Reported measurements

[experimental] BaCoF4 (along a): spontaneous polarisation = 8 μC/cm²
[experimental] PbZr0.35Ti0.65O3 (film, saturation polarisation at 1 kHz, (001)-oriented film on CaF2, along c): spontaneous polarisation = 74 μC/cm²
[experimental] Bi4Ti3O12 (monoclinic layered perovskite, along a, 298 K): spontaneous polarisation = 50 μC/cm²
[experimental] KNbO3 (along c, 691 K): spontaneous polarisation = 26 μC/cm²
[experimental] Pb0.95La0.05(Zr0.54Ti0.46)0.9875O3 (ceramic, tetragonal perovskite, PLZT 5/54/46): spontaneous polarisation = 65 μC/cm²
[experimental] LiTaO3 (723 K): spontaneous polarisation = 36 μC/cm²
[experimental] KH2PO4 (KH2PO4 type, limit approached well below Tc, along c): spontaneous polarisation = 5.1 μC/cm²
[experimental] LiNbO3 (maximum value over temperature): spontaneous polarisation = 71 μC/cm²
[experimental] BiFeO3 (R3c, pseudocubic direction, approximate, along [111], 298 K): spontaneous polarisation = 100 μC/cm²
[experimental] Ba0.8Na0.4Nb2O6 (tungsten bronze, maximum spontaneous polarisation): spontaneous polarisation = 40 μC/cm²
[experimental] BaTiO3 (along c, 296 K): spontaneous polarisation = 26 μC/cm²
[experimental] K3Li2Nb5O15 (tungsten bronze type, marked as uncertain in source): spontaneous polarisation = 25 μC/cm²
[experimental] Bi0.98Sr0.02Fe0.98Mn0.02O3 (R3c, film, rhombohedrally distorted perovskite, saturation value Ps, polycrystalline film annealed at 500 C): spontaneous polarisation = 96 μC/cm²
[experimental] HoMnO3 (perovskite, maximum, low temperature, below Ho spin ordering at 6.5 K): spontaneous polarisation = 0.24 μC/cm²
[experimental] LiH3(SeO3)2 (monoclinic, along perpendicular to [001]): spontaneous polarisation = 15 μC/cm²
[experimental] BaTiO3: spontaneous polarisation = 26 μC/cm²
[experimental] LiNbO3 (trigonal (3m), along c, 298 K): spontaneous polarisation = 71 μC/cm²